C60 (fcc) by measurement -> pressure derivative of the bulk modulus 11.5
Pt (isothermal) by measurement -> pressure derivative of the bulk modulus 5.3